[experimental] CrN (film, at 193 nm): extinction coefficient = 0.9
[experimental] SiO2 (amorphous, at 7000 nm, fused quartz): extinction coefficient = 0.01
[experimental] Cu (at 633 nm): extinction coefficient = 3.4
[experimental] Au (at 1000 nm): extinction coefficient = 6.7
[experimental] As2Se3 (at 100000 nm, along a): extinction coefficient = 0.22
[experimental] Se (at 410 nm, in the basal plane): extinction coefficient = 0.72
[experimental] SiO2 (at 60 nm): extinction coefficient = 0.66
[experimental] Ni (film, at 1.94 nm): extinction coefficient = 0.00037